Reported measurements

formula, source, electron mobility [cm²/(V s)]
Ag2Te (β), experimental, 6000
"Bi2Se3 (rhombohedral, 300 K)", experimental, 600
"InN (film, 1e+20 carriers per cm³, n-type, on sapphire)", experimental, 20
"In0.72Ga0.28As0.60P0.40 (film, 4.9e+17 carriers per cm³, Sn-doped n-type LPE layer, nominal composition, Hall, 77 K)", experimental, 2139
"HgTe (film, 7e+16 carriers per cm³, epitaxial, pyrolytic growth at 270 C, Hall, 77 K)", experimental, 63900
WO3 (n-type), experimental, 12
"Al0.087Ga0.913As (film, n-type, OMVPE epitaxial layer, Hall, 77 K)", experimental, 29000
"CdIn2S4 (1.2e+14 carriers per cm³, grown from melt with S excess, Hall, 120 K)", experimental, 20
"ZnO (film, 4.3e+20 carriers per cm³, Al-doped, sputtered at 25 W, Hall, 298 K)", experimental, 9.33
"GaAs (Hall, 500 K)", experimental, 2500
"GaAs (film, 1.2e+18 carriers per cm³, n-type, Si-doped epitaxial layer, 293 K)", experimental, 2450
"GaAs (film, 3.2e+15 carriers per cm³, n-type epitaxial layer, 3 kG, carrier density at 300 K, Hall, 77 K)", experimental, 38000